Experimental results

When Bi0.5Ca2.5Fe3.75V1.25O12 (along [100], 77 K) is measured, the saturation magnetostriction is -4.5 10⁻⁶.
When Y3Fe4.3Sc0.7O12 (garnet, along [100], 300 K) is measured, the saturation magnetostriction is -0.45 10⁻⁶.
When Ni91.0Co0.4Al8.3 (polycrystal, 90 K) is measured, the saturation magnetostriction is -14.5 10⁻⁶.
Researchers measured Y3Fe5O12 (Ia-3d, garnet, along [111], 78 K) and found that its saturation magnetostriction is -3.6 10⁻⁶.